Values from experiment

Measurements on MgO (Fm-3m, ceramic, rock-salt, approximate, technical ceramic) yield a melting point of 2830 °C.